Ga (orthorhombic) by measurement -> heat of fusion 5.6 kJ/mol
MoO3 (orthorhombic) by measurement -> heat of fusion 48.91 kJ/mol